Reported measurements

formula & method & heat of fusion [kJ/mol] \\
\hline
AgI & experiment & 8.8 \\
LiOH & experiment & 22.13 \\
V2O4 & experiment & 112 \\
ZnS (given as heat of crystallization) & experiment & 44 \\
Cu & experiment & 13.29 \\
Sb & experiment & 20.2 \\
NiO & experiment & 50.6 \\
Zr (β (body-centered cubic)) & experiment & 18.83 \\